{"formula": "TiC (face-centred cubic)", "source": "measured", "Vickers hardness [kgf/mm²]": 2850}